Reported measurements

When Pd ((111) face, initial, low coverage, for CO) is measured, the heat of adsorption is 34 kcal/mol.

When Cr2O3 (van der Waals adsorption, for H2, 83 to 195 K) is measured, the heat of adsorption is 1.8 kcal/mol.

When Pd ((111) face, for H) is measured, the heat of adsorption is 62 kcal/mol.

When Cr (film, initial heat, evaporated film, for C2H4) is measured, the heat of adsorption is 102 kcal/mol.

When Pt (initial heat, per mole of gas molecules, for O2) is measured, the heat of adsorption is 70 kcal/mol.

When Ni ((110) face, metal-N bond energy, per N atom relative to free N atoms, for N) is measured, the heat of adsorption is 137 kcal/mol.

Researchers measured C (graphite, graphitized carbon black, initial differential heat, approximate, for dichloroethane) and found that its heat of adsorption is 7.3 kcal/mol.

Researchers measured Pt ((111) face, for CO) and found that its heat of adsorption is 30 kcal/mol.